Measured properties

- LiAlSiO4 (beta eucryptite, along c): linear thermal expansion coefficient (measured) -18 10⁻⁶/K
- Ti (polycrystal, commercially pure, typical mean, 273 to 1088 K): linear thermal expansion coefficient (measured) 10 10⁻⁶/K
- SrO (Fm-3m, NaCl type, 273 to 573 K): linear thermal expansion coefficient (measured) 14 10⁻⁶/K
- YAlO3 (doped with 1 at.% Nd, along b, 298 K): linear thermal expansion coefficient (measured) 4.3 10⁻⁶/K
- KBr (298 K): linear thermal expansion coefficient (measured) 42 10⁻⁶/K
- B6P (R-3m): linear thermal expansion coefficient (measured) 5 10⁻⁶/K
- NbBe12 (polycrystal, 300 to 922 K): linear thermal expansion coefficient (measured) 14 10⁻⁶/K
- Ca0.015Mg0.305Fe0.68SiO3 (clinohypersthene, along b, 293 to 973 K): linear thermal expansion coefficient (measured) 10 10⁻⁶/K
- ZnS (Kodak Irtran 2): linear thermal expansion coefficient (measured) 6.6 10⁻⁶/K
- Al2O3 (ceramic, high-alumina ceramic, 99.7% Al2O3 + 0.25% MgO, 273 to 573 K): linear thermal expansion coefficient (measured) 6.7 10⁻⁶/K
- Cd (100 K): linear thermal expansion coefficient (measured) 26 10⁻⁶/K
- Al2O3 (along c, 473 K): linear thermal expansion coefficient (measured) 8.2 10⁻⁶/K